Reported measurements

formula & method & unit cell \\
\hline
Tm5Ir4Si10 (P4/mbm, Sc5Co4Si10 type) & experiment & a = 12.52 Å, c = 4.195 Å \\
PdPb2 (I4/mcm, C16) & experiment & a = 6.865 Å, c = 5.844 Å \\
CuAl2 (I4/mcm, C16) & experiment & a = 6.05 Å, c = 4.88 Å \\
Mn3Al2(SiO4)3 (spessartine) & experiment & a = 11.61 Å \\
InAs (F-43m, zincblende, 300 K) & experiment & a = 6.06 Å \\
Ge15Sb2Te18 (hexagonal) & experiment & a = 4.22 Å, c = 10.57 Å \\
Cr (I-43m, α-Mn type, electrodeposited, 298 K) & experiment & a = 8.735 Å \\
LaVO3 (Pm-3m, cubic perovskite, 1373 K) & experiment & a = 3.96 Å \\
TiO (cubic) & experiment & a = 4.18 Å \\
YH3 (hexagonal, metal-sublattice pseudo-cell, H/M 2.9-3.0) & experiment & a = 3.674 Å \\
Ca5Si6O16(OH)2(H2O)2 (riversideite) & experiment & a = 11.12 Å, b = 18.6 Å, c = 7.32 Å \\
Al11Cr2 (monoclinic) & experiment & a = 12.88 Å, b = 7.652 Å, c = 10.639 Å \\
AgIO4 (I41/a, tetragonal) & experiment & a = 5.374 Å, c = 12.094 Å \\
Tl2Ge2S5 (monoclinic) & experiment & c = 8.812 Å \\
C (graphite, 293 K) & experiment & a = 2.461 Å, c = 6.701 Å \\
Pu2O2S3 (tetragonal, PuS1.9 type) & experiment & a = 3.95 Å, c = 7.95 Å \\
TaSe2 (hP12) & experiment & a = 3.458 Å, c = 25.143 Å \\
Au3Cd0.1In0.9 (TiCu3 family, orthorhombic) & experiment & a = 5.85 Å \\
La (Fm-3m, polycrystal, fcc, 293 K) & experiment & a = 5.305 Å \\
Ag8SnSe6 (orthorhombic) & experiment & b = 7.825 Å \\
Xe (Fm-3m, fcc) & experiment & a = 6.197 Å \\
(NH4)2Fe(SO4)2(H2O)6 (mohrite) & experiment & a = 6.237 Å, b = 12.613 Å, c = 9.292 Å \\
Cs0.95Rb0.05NiF3 (P63/mmc, 2L perovskite, BaNiO3 type) & experiment & a = 6.22 Å, c = 5.2 Å \\
HgCrO4 & experiment & a = 7.346 Å, b = 8.527 Å, c = 5.514 Å \\
AlN (F-43m, zincblende, 298 K) & experiment & a = 4.38 Å \\
LaRu2 (tetragonal distorted C15, low-temperature phase, below about 30 K) & experiment & c = 7.773 Å \\
Fe3Al (Fm-3m, D0_3) & experiment & a = 5.791 Å \\
SrPt0.75P1.25 (P6/mmm, AlB2 type) & experiment & a = 4.087 Å, c = 4.432 Å \\
AgSbO3 (Fd-3m, cubic) & experiment & a = 10.23 Å \\
CrN (Fm-3m, carlsbergite (halite type)) & experiment & a = 4.16 Å \\
FeSb2S4 (berthierite, Pnam setting) & experiment & a = 11.44 Å, b = 14.12 Å, c = 3.76 Å \\
(Mg0.55Ni0.45)2(Ge0.45Si0.55)O4 (Fd-3m, spinel) & experiment & a = 8.137 Å \\